GaP (n-type, highest reported value, with Cr, 300 K) was studied experimentally, and its Schottky barrier for electrons equals 1.18 eV.
As measured, Si (n-type, with Au) is found to have a Schottky barrier for electrons of 0.78 eV.
As measured, SiC (P63mc, (000-1) face, 4H, n-type, with Au) is found to have a Schottky barrier for electrons of 2.1 eV.
As measured, SiC (P63mc, (0001) face, 4H, n-type, as-deposited contact, with Ni) is found to have a Schottky barrier for electrons of 1.7 eV.
As measured, GaAs (n-type, typical value, with Cu) is found to have a Schottky barrier for electrons of 0.82 eV.
As measured, GaN (with Ag) is found to have a Schottky barrier for electrons of 0.82 eV.
As measured, Si (with Ni, 300 K) is found to have a Schottky barrier for electrons of 0.66 eV.
As measured, SiC (6H, n-type, after KOH etch removing about 0.5 um, near-surface damaged region, not final value, with Au) is found to have a Schottky barrier for electrons of 1.3 eV.
As measured, Si (n-type Si, about 0.5 ohm cm, with Ag) is found to have a Schottky barrier for electrons of 0.79 eV.
As measured, Si ((111) face, type B orientation of epitaxial NiSi2, with NiSi2) is found to have a Schottky barrier for electrons of 0.78 eV.
As measured, GaAs (with W, 298 K) is found to have a Schottky barrier for electrons of 0.71 eV.
As measured, Si (n-type, with Al, 300 K) is found to have a Schottky barrier for electrons of 0.62 eV.
SiO2 (amorphous, film, zero-field threshold, with Al) was studied experimentally, and its Schottky barrier for electrons equals 3.2 eV.
As measured, GaN (n-type, with Pt) is found to have a Schottky barrier for electrons of 1.03 eV.
As measured, Si (n-type Si, with Ta) is found to have a Schottky barrier for electrons of 0.58 eV.
As measured, Si ((111) face, n-type, with PtSi) is found to have a Schottky barrier for electrons of 0.82 eV.